## SiC (P63mc, 4H, n-type, N donors 6e16 cm-3, 298 K)
Lab-measured results
electron mobility: 700 cm²/(V s)

## GaAs (n-type, donor density 1e16 cm-3)
Lab-measured results
electron mobility: 6500 cm²/(V s)

## C (Fd-3m, film, diamond, P-doped, homoepitaxial on (111), Hall, 500 K)
Lab-measured results
electron mobility: 23 cm²/(V s)

## In2O3 (film, 1.4e+21 carriers per cm³, Sn-doped (ITO), Hall)
Lab-measured results
electron mobility: 29 cm²/(V s)

## AlAs (300 K)
Lab-measured results
electron mobility: 280 cm²/(V s)

## Al0.087Ga0.913As (film, 1.2e+15 carriers per cm³, n-type, OMVPE epitaxial layer, Hall, 300 K)
Lab-measured results
electron mobility: 4800 cm²/(V s)

## HgIn2S4
Lab-measured results
electron mobility: 1.7 cm²/(V s)

## Al0.77Ga0.23N (film, n-type, Si-doped, carriers low 10^18 cm-3)
Lab-measured results
electron mobility: 80 cm²/(V s)

## In0.83Ga0.17As0.38P0.62 (film, 1.7e+17 carriers per cm³, undoped n-type LPE layer, nominal composition, Hall, 77 K)
Lab-measured results
electron mobility: 2613 cm²/(V s)

## InP (film, 1.4e+17 carriers per cm³, n-type epitaxial layer, not intentionally doped, Hall, 77 K)
Lab-measured results
electron mobility: 3400 cm²/(V s)

## Mg2Si (polycrystal, 1.1e+20 carriers per cm³, n-type, 0.5 at% Bi doped, sintered, Hall)
Lab-measured results
electron mobility: 69.5 cm²/(V s)

## Cu (drift)
Lab-measured results
electron mobility: 35 cm²/(V s)